Laboratory data

In the laboratory, Pr(OH)2Cl (1s monoclinic) shows a unit cell of c = 6.846 Å. According to lab measurements, La (Im-3m, γ (bcc), high-temperature phase, stable above 868 C) has a unit cell of a = 4.26 Å. According to lab measurements, Rh2MnTl (B2 (disordered Heusler), doubled cell, 2a of the B2 cell) has a unit cell of a = 6.324 Å. According to lab measurements, CoPt (P4/mmm, L1_0, 298 K) has a unit cell of a = 3.793 Å, c = 3.675 Å. According to lab measurements, NaFe3(SO4)2(OH)6 (R-3m, natrojarosite) has a unit cell of a = 7.327 Å, c = 16.634 Å. In the laboratory, SmBa2Cu3O7.01 (orthorhombic 1-2-3) shows a unit cell of a = 3.858 Å, b = 3.91 Å, c = 11.741 Å. According to lab measurements, CuInS2 (I-42d, chalcopyrite, 298 K) has a unit cell of a = 5.528 Å, c = 11.08 Å. According to lab measurements, Ce (P63/mmc, double hcp, 298 K) has a unit cell of a = 3.677 Å, c = 11.862 Å.